Laboratory data

Experiments find that Li (Im-3m, bcc, 78 K) has an elastic constant C12 of 12.5 GPa.